Laboratory data

When PbO (average, nominally visible light, 298 K) is measured, the refractive index is 2.61.

Researchers measured Ge and found that its refractive index is 4.1.

Researchers measured SiO2 (at 589 nm, high quartz, along c) and found that its refractive index is 1.54.

Researchers measured Zn2Mn(SiO4)(OH)2 (at 589 nm, hodgkinsonite, monoclinic) and found that its refractive index is 1.741.

When HgS (at 633 nm, α, in the basal plane) is measured, the refractive index is 2.89.

When Ag (film, at 370 nm, vacuum-deposited thin film) is measured, the refractive index is 0.06.

When NaAlAsO4F (at 589 nm, durangite, middle principal value) is measured, the refractive index is 1.673.

When ZnO (at 633 nm) is measured, the refractive index is 2.01.

When CdS (P63mc, wurtzite) is measured, the refractive index is 2.5.

Researchers measured SrSiO3 (at 589 nm, monoclinic, least principal value) and found that its refractive index is 1.599.

Researchers measured Pb5(PO4)3Cl (at 589 nm, along c) and found that its refractive index is 2.048.

When BeAl2O4 (at 589 nm, chrysoberyl, synthetic alexandrite, Cr-bearing, greatest principal value) is measured, the refractive index is 1.755.